compound & method & unit cell \\
\hline
CsFeP2O7 & experiment & a = 7.69 Å, b = 9.96 Å, c = 8.39 Å \\
NH4NO3 (III) & experiment & c = 7.14 Å \\
La1.7Pb0.3CuO4 (tetragonal, nominal O4, 298 K) & experiment & a = 3.79 Å, c = 13.16 Å \\
CaAl(PO4)(OH)2(H2O) (foggite, orthorhombic) & experiment & b = 21.32 Å \\
ThRu3B2 (P6/mmm, hexagonal CeCo3B2 type) & experiment & c = 3.07 Å \\
La1.85Sr0.15CuO4 (powder, tetragonal) & experiment & a = 3.78 Å, c = 13.23 Å \\
LiScGeO4 (olivine type) & experiment & a = 10.67 Å, b = 5.99 Å, c = 4.97 Å \\
NaAlSi3O8 (low-temperature triclinic albite, natural sample) & experiment & a = 8.16 Å \\